{"formula": "Al6Si2O13 (mullite, 773 K)", "source": "experimental", "thermal conductivity [W/(m K)]": 3.05}
{"formula": "ThO2 (ceramic, 0% porosity, 373 K)", "source": "experimental", "thermal conductivity [W/(m K)]": 8.37}
{"formula": "Y3Al5O12 (Ia-3d, garnet, Cr4+ doped laser material, 298 K)", "source": "experimental", "thermal conductivity [W/(m K)]": 10}
{"formula": "Yb0.18Sc1.82O3 (ceramic, 117 K)", "source": "experimental", "thermal conductivity [W/(m K)]": 6.35}
{"formula": "MgO (periclase, 573 K)", "source": "experimental", "thermal conductivity [W/(m K)]": 20.1}
{"formula": "Mg2Sn (polycrystal, 300 K)", "source": "experimental", "thermal conductivity [W/(m K)]": 5}
{"formula": "BeO (ceramic, 99.5% pure, 533 K)", "source": "experimental", "thermal conductivity [W/(m K)]": 112}
{"formula": "Pt (100 K)", "source": "experimental", "thermal conductivity [W/(m K)]": 77.5}